## Ba0.87Pb0.03Ca0.10TiO3 (ceramic, composition converted from mass percent)
Measured results
piezoelectric coefficient d33: 115 pC/N